B (R-3m, β-rhombohedral, overall average, for B-B) by measurement -> bond length 1.803 Å